Laboratory data

## Ba0.6K0.4BiO3 (E21, cubic perovskite, approximate)
Experimental results
superconducting temperature: 29 K

## Ca0.1WO3 (hexagonal)
Experimental results
superconducting temperature: 3.4 K

## H0.1Nb0.9 (cubic bcc)
Experimental results
superconducting temperature: 7.4 K

## YBa2Cu3O7 (overdoped, zero field)
Experimental results
superconducting temperature: 88 K

## AlSr2Ca4Cu5O13 (tetragonal, oxygen content 13+delta)
Experimental results
superconducting temperature: 83 K

## Bi1.6Pb0.4Sr1.8Ba0.2Ca2Cu2.2Ni0.8O10.083 (ceramic, pellet pressed at 1.1 GPa before sintering, measured at ambient pressure)
Experimental results
superconducting temperature: 93 K

## FeSe (slight Fe excess)
Experimental results
superconducting temperature: 8.5 K

## PdH0.837 (polycrystal, disordered state, slight double transition)
Experimental results
superconducting temperature: 1.4 K

## NbN0.84 (Fm-3m, B1 (NaCl))
Experimental results
superconducting temperature: 14 K

## Tl2Ba2CuO6.080 (Tl-2201, tetragonal, sample with Tc 48 K)
Experimental results
superconducting temperature: 48 K

## (Pb0.75Cu0.25)Sr2(Y0.4Ca0.6)Cu2O7 (film, 1212 tetragonal, zero resistance)
Experimental results
superconducting temperature: 80 K

## V
Experimental results
superconducting temperature: 5.1 K